Values from experiment

In the laboratory, RbI (Fm-3m, NaCl type) shows a Debye temperature of 115 K.